- Bi2Sr2CaCu2O8 (0.3 mbar O2, in the basal plane, 250 K): resistivity (measured) 340 μΩ cm
- Ru (hcp, 273 K): resistivity (measured) 7.2 μΩ cm
- Lu (293 K): resistivity (measured) 53 μΩ cm
- Pr (273 K): resistivity (measured) 62 μΩ cm
- As (rhombohedral, 293 K): resistivity (measured) 40 μΩ cm
- TiNi (martensite, near-equiatomic alloy, approximate value): resistivity (measured) 80 μΩ cm
- Cu0.766Ni0.234 (composition converted from weight percent): resistivity (measured) 29.92 μΩ cm
- Ho (polycrystal, 573.2 K): resistivity (measured) 134 μΩ cm
- Ag (film, fcc, actual value of production-line electrode film): resistivity (measured) 2.1 μΩ cm
- Ca (fcc): resistivity (measured) 3.43 μΩ cm
- C36K (stage 3 graphite intercalation compound, in the basal plane): resistivity (measured) 5.88 μΩ cm
- Sn (white, 293 K): resistivity (measured) 12.8 μΩ cm
- Pt0.678Rh0.322 (alloy wire, 293 K): resistivity (measured) 20.8 μΩ cm
- VC0.49 (hexagonal, 293 K): resistivity (measured) 139 μΩ cm
- Y (298 K): resistivity (measured) 65 μΩ cm
- Cu (residual resistivity subtracted, 150 K): resistivity (measured) 0.71 μΩ cm